Researchers measured VN (fcc) and found that its linear thermal expansion coefficient is 8.1 10⁻⁶/K. When LiB3O5 (along b, 773 K) is measured, the linear thermal expansion coefficient is 20.9 10⁻⁶/K. Researchers measured UAl3 (500 K) and found that its linear thermal expansion coefficient is 15.5 10⁻⁶/K. Researchers measured PuC (298 to 1273 K) and found that its linear thermal expansion coefficient is 10.8 10⁻⁶/K. When UO2 (Fm-3m, fluorite, 1273 K) is measured, the linear thermal expansion coefficient is 10.1 10⁻⁶/K. When CsI (Pm-3m, CsCl type, Na-doped) is measured, the linear thermal expansion coefficient is 49 10⁻⁶/K. Researchers measured Mg (P63/mmc, hcp, along c, 373 to 473 K) and found that its linear thermal expansion coefficient is 28.7 10⁻⁶/K. Researchers measured ZnSe (F-43m, sphalerite) and found that its linear thermal expansion coefficient is 7.2 10⁻⁶/K. When NaTl (293 K) is measured, the linear thermal expansion coefficient is 28 10⁻⁶/K. Researchers measured Al2SiO5 (sillimanite, along c, 298 to 1273 K) and found that its linear thermal expansion coefficient is 4.72 10⁻⁶/K. When La0.3Sr0.7Ti0.4Co0.6O3 (Pm-3m, powder, cubic perovskite, includes chemical expansion from oxygen loss, 573 to 1173 K) is measured, the linear thermal expansion coefficient is 26.3 10⁻⁶/K. When UAl2 (298 K) is measured, the linear thermal expansion coefficient is 16 10⁻⁶/K. Researchers measured Ge (diamond) and found that its linear thermal expansion coefficient is 5.9 10⁻⁶/K. Researchers measured Al2O3 (α, along a) and found that its linear thermal expansion coefficient is 7.5 10⁻⁶/K. Researchers measured Ta (220 K) and found that its linear thermal expansion coefficient is 5.94 10⁻⁶/K. Researchers measured TiO2 (I41/amd, anatase, in the basal plane, 313 K) and found that its linear thermal expansion coefficient is 4.68 10⁻⁶/K. When Pu (Im-3m, ε, mean over phase range, on cooling) is measured, the linear thermal expansion coefficient is 29.8 10⁻⁶/K. Researchers measured Co (α, hcp, 273 to 373 K) and found that its linear thermal expansion coefficient is 13 10⁻⁶/K. Researchers measured Cu (polycrystal, oxygen-free copper) and found that its linear thermal expansion coefficient is 16.9 10⁻⁶/K. When Be (P63/mmc, α, hcp, along c, 300 K) is measured, the linear thermal expansion coefficient is 9.2 10⁻⁶/K. Researchers measured GaP (cubic) and found that its linear thermal expansion coefficient is 4.65 10⁻⁶/K. Researchers measured BP (cubic) and found that its linear thermal expansion coefficient is 3.65 10⁻⁶/K. Researchers measured MgO (773 K) and found that its linear thermal expansion coefficient is 12.8 10⁻⁶/K. Researchers measured MgZr4(PO4)6 (ceramic, NZP type, bulk, 298 to 773 K) and found that its linear thermal expansion coefficient is 2.3 10⁻⁶/K.